Ga0.5In0.5As by measurement -> band gap 0.81 eV
Si (298 K) by measurement -> band gap 1.11 eV
AlN (P63mc, wurtzite, approximate value) by measurement -> band gap 6.0 eV
SrTaO2N (perovskite) by measurement -> band gap 2.2 eV
RbSb (P212121) by measurement -> band gap 0.88 eV
GaN (P63mc, film, wurtzite, direct, undoped, optical absorption, 298 K) by measurement -> band gap 3.4 eV
CsBr (cubic) by measurement -> band gap 6.9 eV
Si (inferred from commercial p-n diode at 316-333 K, fitted ideality factor 1.81, diode forward voltage-temperature) by measurement -> band gap 1.17 eV